RbCaF3
Band gap: 10.9 eV

PbSnF4
Band gap: 3.5 eV